Experimental results

NpOS (P4/nmm, PbFCl type) by measurement -> unit cell c = 6.654 Å
Nb0.8Sn0.2 (Pm-3n, A15) by measurement -> unit cell a = 5.29 Å
Ca2MnO3.8F0.2 (I4/mmm, powder, K2NiF4 type, along a, 298 K) by measurement -> unit cell a = 3.702 Å
Rb2UF6 (orthorhombic) by measurement -> unit cell a = 6.998 Å, b = 12.098 Å, c = 7.669 Å
NdNi4B (P6/mmm, 298 K) by measurement -> unit cell a = 5.054 Å
PbMg0.25Mn0.25Ta0.5O3 (perovskite) by measurement -> unit cell a = 4.015 Å
Na1.263Ga1.263Sn0.737S4 (orthorhombic) by measurement -> unit cell a = 12.726 Å, b = 23.114 Å, c = 7.258 Å
PbFe6(SO4)4(OH)12 (plumbojarosite, natural) by measurement -> unit cell a = 7.306 Å
CrS (monoclinic) by measurement -> unit cell a = 3.826 Å, b = 5.913 Å, c = 6.089 Å
Co(NH3)5(H2O)(SO4)I (Fm-3m, K2PtCl6 type) by measurement -> unit cell a = 10.62 Å
TiTe (P63/mmc, NiAs type) by measurement -> unit cell a = 3.86 Å, c = 6.325 Å
YBa2Cu3O7 (average of several reports) by measurement -> unit cell b = 3.87 Å, c = 11.67 Å
Pd (fcc, 293 K) by measurement -> unit cell a = 3.882 Å
Cs2FeBr5(H2O) (298 K) by measurement -> unit cell a = 14.7 Å, b = 10.7 Å, c = 7.6 Å
ThCu3Mn4O12 (Im-3) by measurement -> unit cell a = 7.359 Å
Pt2Ge (Fe2P type) by measurement -> unit cell a = 6.683 Å, c = 3.527 Å
GeTe (Fm-3m, β, rock-salt, high-temperature phase, stable above 630-700 K) by measurement -> unit cell a = 6.01 Å
Ba(Sr0.33Ta0.67)O3 (hexagonal ordered perovskite, Ba(Sr0.33Ta0.67)O3 structure) by measurement -> unit cell a = 5.95 Å, c = 7.47 Å
LiAlSi2O6 (spodumene) by measurement -> unit cell a = 9.47 Å, b = 8.39 Å, c = 5.22 Å
K3CuNb2Se12 (P21/n setting) by measurement -> unit cell a = 9.51 Å, b = 13.39 Å, c = 15.334 Å
Y (P63/mmc, hcp, 298 K) by measurement -> unit cell a = 3.66 Å
NaTaO3 (powder, orthorhombic perovskite, Cmcm, minority phase in two-phase sample) by measurement -> unit cell a = 7.795 Å, b = 7.789 Å, c = 7.791 Å
Li0.7Zn0.2Ti0.2V0.2Fe1.7O4 (Fd-3m, ceramic, spinel) by measurement -> unit cell a = 8.356 Å
Lu2O3 (Ia-3, C-type (cubic Mn2O3 type)) by measurement -> unit cell a = 10.375 Å
TiH1.53 (face-centred cubic) by measurement -> unit cell a = 4.407 Å
Ca2SiS4 (orthorhombic) by measurement -> unit cell b = 8.14 Å
NiSb2 (nisbite (marcasite type)) by measurement -> unit cell a = 5.162 Å, b = 6.303 Å, c = 3.839 Å
Sr0.76Nd0.24CuO2 (film, tetragonal infinite layer, epitaxial on (100) SrTiO3, along c) by measurement -> unit cell c = 3.27 Å
FeLa2S4 (monoclinic superstructure) by measurement -> unit cell a = 16.59 Å, b = 10.86 Å, c = 14.02 Å
Cu2Ba6NiSn4S16 (cubic) by measurement -> unit cell a = 14.511 Å
TlBr (film, TlI type) by measurement -> unit cell a = 4.39 Å, b = 12.5 Å, c = 4.96 Å
VCr2Se4 (monoclinic) by measurement -> unit cell a = 6.28 Å, b = 3.58 Å, c = 11.73 Å